{"formula": "OsF6 (cubic)", "source": "measured", "melting point [°C]": 33.2}
{"formula": "OsF6", "source": "measured", "melting point [°C]": 34}
{"formula": "CaAl2Si2O8 (anorthite)", "source": "measured", "melting point [°C]": 1550}
{"formula": "NiFe2O4 (Fd-3m, spinel)", "source": "measured", "melting point [°C]": 1660}
{"formula": "Ga3Sc5 (congruent)", "source": "measured", "melting point [°C]": 1430}
{"formula": "ThO2 (approximate)", "source": "measured", "melting point [°C]": 3300}
{"formula": "WC", "source": "measured", "melting point [°C]": 2800}
{"formula": "Ru2Al3 (incongruent, approximate)", "source": "measured", "melting point [°C]": 1600}
{"formula": "Li", "source": "measured", "melting point [°C]": 183}
{"formula": "Eu(NO3)3(H2O)4", "source": "measured", "melting point [°C]": 91}
{"formula": "CsICl2 (trigonal)", "source": "measured", "melting point [°C]": 230}
{"formula": "Na2HPO4(H2O)12", "source": "measured", "melting point [°C]": 36.1}
{"formula": "Fe0.95O (wüstite)", "source": "measured", "melting point [°C]": 1369}
{"formula": "AgGaSe2 (I-42d, chalcopyrite)", "source": "measured", "melting point [°C]": 850}
{"formula": "ZnGa2S4 (thiogallate)", "source": "measured", "melting point [°C]": 1248}
{"formula": "Nb (bcc, approximate)", "source": "measured", "melting point [°C]": 2480}
{"formula": "Rb3SmCl6 (β)", "source": "measured", "melting point [°C]": 832}
{"formula": "Ga6SnS10 (incongruent)", "source": "measured", "melting point [°C]": 777}
{"formula": "Sb2S3 (congruent)", "source": "measured", "melting point [°C]": 546}
{"formula": "ZrO2 (cubic)", "source": "measured", "melting point [°C]": 2680}
{"formula": "Ga2Yb", "source": "measured", "melting point [°C]": 1100}
{"formula": "SiCl4", "source": "measured", "melting point [°C]": -65}
{"formula": "LiTaO3 (R3c)", "source": "measured", "melting point [°C]": 1650}
{"formula": "Eu (Im-3m, bcc)", "source": "measured", "melting point [°C]": 826.8}